formula & method & band gap [eV] \\
\hline
La6CdGe2S14 (polycrystal) & experiment & 2.3 \\
CdSe (polycrystal, direct) & experiment & 1.7 \\
Yb2S3 (cubic) & experiment & 2.4 \\
RbGaSnS4 (β, monoclinic) & experiment & 3.0 \\